Laboratory data

formula, source, melting point [K]
Tl4SnTe3, experimental, 827
EuCl3 (hexagonal), experimental, 897
Ta (approximate), experimental, 3269
Tl3AsSe3, experimental, 584
ZnKP3O9, experimental, 1111
"AlP (F-43m, zincblende)", experimental, 2823
Mo5Si3, experimental, 2400
AlCl3 (sublimes at 456 K), experimental, 466